composition	cohesive energy (experimental) [kJ/mol]
S (enthalpy of atomization)	280
Se (atomisation energy)	227